AgCl (for Cu, 443 to 718 K) by measurement -> activation energy of diffusion 0.4 eV
InAs (for Cd) by measurement -> activation energy of diffusion 1.2 eV
ZnSe (for Ag, 673 to 1073 K) by measurement -> activation energy of diffusion 1.2 eV
Fe (γ, dilute solution, for P, 1553 to 1623 K) by measurement -> activation energy of diffusion 3 eV
SiO2 (for P) by measurement -> activation energy of diffusion 4 eV
Al2O3 (R-3c, α, self-diffusion, attributed to extrinsic mechanism, for O) by measurement -> activation energy of diffusion 6.4 eV
Si (for P, 1173 to 1473 K) by measurement -> activation energy of diffusion 3.7 eV
Ni (starting concentration 20.8 at% Mo, for Mo, 1393 to 1563 K) by measurement -> activation energy of diffusion 2.2 eV
Si (substitutional C, effective diffusivity from C indiffusion, for C) by measurement -> activation energy of diffusion 3.1 eV
GdBaCo2O5 (double perovskite, tracer diffusion, oxygen content 5+delta, for O) by measurement -> activation energy of diffusion 0.6 eV
NaCl (doped with 27 ppm SrCl2, for Na, 739 to 843 K) by measurement -> activation energy of diffusion 0.72 eV
Si (for Na, 773 to 1123 K) by measurement -> activation energy of diffusion 1.3 eV
InSb (bulk section of profile, for Au, 413 to 783 K) by measurement -> activation energy of diffusion 0.32 eV
PbS (doped with 0.5 mol% Bi2S3, for Pb) by measurement -> activation energy of diffusion 1.1 eV
Cu (at 0.79-0.98 of melting point, for Pd) by measurement -> activation energy of diffusion 2.4 eV
Nb (dilute D limit, for D) by measurement -> activation energy of diffusion 0.13 eV